## C (Fd-3m, diamond, 0 K limit, derived from elastic constants, elastic)
Experimental results
Debye temperature: 2240 K

## Au (fcc)
Experimental results
Debye temperature: 162 K

## W (from heat capacity at T near the Debye temperature, calorimetric)
Experimental results
Debye temperature: 310 K

## Sc (α (hcp))
Experimental results
Debye temperature: 304.5 K

## Mg44.1Zn41.0Al14.9 (icosahedral quasicrystal (Bergman-type), calorimetric)
Experimental results
Debye temperature: 310 K

## Tb (α′, elastic, 0 K)
Experimental results
Debye temperature: 177 K

## KCl (Fm-3m, NaCl type, elastic)
Experimental results
Debye temperature: 230 K

## Cs (calorimetric)
Experimental results
Debye temperature: 44 K

## Zn (P63/mmc, hcp, from low-temperature heat capacity, calorimetric)
Experimental results
Debye temperature: 316 K

## K (low-temperature limit, calorimetric, 0 K)
Experimental results
Debye temperature: 89 K

## Be (hexagonal, mean characteristic temperature)
Experimental results
Debye temperature: 1000 K

## VO2.03 (from Cp at 50-100 K using Debye function tables, calorimetric, 50 to 100 K)
Experimental results
Debye temperature: 850 K

## Au (fitted to electrical resistivity, resistivity)
Experimental results
Debye temperature: 170 K

## ZrB12 (Fm-3m, polycrystal, UB12 type, resistivity)
Experimental results
Debye temperature: 280 K

## Nb3Sn (Pm-3n, A15, T→0 limit)
Experimental results
Debye temperature: 208 K

## Pt (from elastic constants, T to 0 K, elastic)
Experimental results
Debye temperature: 238 K

## MoC0.42 (β-Mo2C, hexagonal L3', carbon disordered, calorimetric)
Experimental results
Debye temperature: 492 K

## KCl
Experimental results
Debye temperature: 214 K

## FeSi (P213, B20, elastic)
Experimental results
Debye temperature: 680 K

## Ca (Fm-3m, fcc, from specific heat between θ/2 and θ, calorimetric)
Experimental results
Debye temperature: 210 K

## Ba8Ni3.4Si42.6 (Pm-3n, clathrate type-I, calorimetric)
Experimental results
Debye temperature: 430 K

## Lu2AlB6 (Pbam, Y2ReB6 type, calorimetric)
Experimental results
Debye temperature: 757 K

## GeTe (trigonal, distorted NaCl, three-dimensional Debye fit, 50 K to room temperature, calorimetric)
Experimental results
Debye temperature: 205 K

## Tl (calorimetric)
Experimental results
Debye temperature: 89 K